{"formula": "NaBrO3 (373 K)", "source": "measured", "transition pressure [GPa]": 1.98}
{"formula": "Hf (P63/mmc, hcp, to ω)", "source": "measured", "transition pressure [GPa]": 38}
{"formula": "TlNO3 (II, to phase III, 367.7 K)", "source": "measured", "transition pressure [GPa]": 0.2942}
{"formula": "AgNO3 (between modifications I and II, 391.9 K)", "source": "measured", "transition pressure [GPa]": 0.4903}
{"formula": "Se (orthorhombic, to beta-Po structure)", "source": "measured", "transition pressure [GPa]": 60}
{"formula": "SrCO3 (Pnma, strontianite (aragonite type), to post-aragonite structure, on compression)", "source": "measured", "transition pressure [GPa]": 26}
{"formula": "I (to metallic state)", "source": "measured", "transition pressure [GPa]": 16}
{"formula": "Pr (Fm-3m, cF4-Cu type, to hR24-Pr type, 298 K)", "source": "measured", "transition pressure [GPa]": 7.4}
{"formula": "CaF2 (Fm-3m, fluorite, to α-PbCl2-type (Pnma))", "source": "measured", "transition pressure [GPa]": 9}
{"formula": "SmS (Fm-3m, NaCl structure, black phase, to isostructural metallic intermediate-valence gold phase, 298 K)", "source": "measured", "transition pressure [GPa]": 0.65}
{"formula": "TiO2 (P42/mnm, rutile, to α-PbO2 structure, static compression, approximate)", "source": "measured", "transition pressure [GPa]": 7}
{"formula": "Zr (ω, to β, 298 K)", "source": "measured", "transition pressure [GPa]": 33}
{"formula": "Ca (Fm-3m, fcc, to bcc)", "source": "measured", "transition pressure [GPa]": 19}
{"formula": "TmSe0.32Te0.68 (approximate, continuous semiconductor to metal transition)", "source": "measured", "transition pressure [GPa]": 1.5}
{"formula": "KHSO4 (between modifications I and IV, 491.6 K)", "source": "measured", "transition pressure [GPa]": 0.2942}
{"formula": "InSb (F-43m, zincblende)", "source": "measured", "transition pressure [GPa]": 2.2}